Laboratory data

PbSiO3 (amorphous) | measured | density 5.98 g/cm³
Zn (673 K) | measured | density 6.83 g/cm³
C (graphite, theoretical density) | measured | density 2.26 g/cm³
Fe0.157Co0.245Ni0.595Mn0.003 | measured | density 8.7 g/cm³
Rh (at STP) | measured | density 12.44 g/cm³
Fe2SiO4 (Pnma, fayalite (olivine)) | measured | density 4.388 g/cm³
V3Si (cubic) | measured | density 5.67 g/cm³
LiNbO3 (trigonal, 293 K) | measured | density 4.644 g/cm³
K2Pb(SO4)2 (trigonal, calculated from lattice parameters) | measured | density 4.352 g/cm³
LiAl(SiO3)2 (α-spodumene, approximate value) | measured | density 3.2 g/cm³
La2Ti2O7 (P21, monoclinic layered perovskite, theoretical density from unit cell) | measured | density 5.78 g/cm³
Co3O4 (cubic, 298 K) | measured | density 6.11 g/cm³
FeS2 (Pa-3, pyrite, specific gravity of mineral) | measured | density 5 g/cm³
KAlSi3O8 (microcline) | measured | density 2.58 g/cm³
SN ((SN)x polymer) | measured | density 2.32 g/cm³
Mn2Mo3O8 (P63mc) | measured | density 5.85 g/cm³
Fe3O4 (298 K) | measured | density 5.175 g/cm³
Na4SiO4 (hexagonal) | measured | density 2.5 g/cm³
Mn3Al2Si3O12 (spessartite garnet) | measured | density 4.16 g/cm³
FeS2 (Pa-3, pyrite, 298 K) | measured | density 5.01 g/cm³
Hg3(CO3)(OH)(H2O)2 (P21/c, clearcreekite) | measured | density 6.96 g/cm³
Ru (P63/mmc, hcp, 293 K) | measured | density 12.45 g/cm³
Ce2(SO4)3 | measured | density 3.912 g/cm³
Pr (α, hexagonal, 293 K) | measured | density 6.773 g/cm³
Ni (given as specific gravity) | measured | density 8.902 g/cm³
Pd2Si | measured | density 9.59 g/cm³
B2O3 | measured | density 2.558 g/cm³
SrY2O4 (Pnma, ceramic, bulk density of sintered sample, 98.8% dense, 298 K) | measured | density 5.28 g/cm³
U3Si2 (ε, tetragonal) | measured | density 12.2 g/cm³
C60 (fullerite) | measured | density 1.67 g/cm³
AgGaGe2S6 (orthorhombic) | measured | density 3.6594 g/cm³
Ca6Si6O17(OH)2 (P2/c, xonotlite) | measured | density 2.71 g/cm³